| compound | work function [eV], measured |
|---|---|
| W2B5 (298 K) | 3.8 |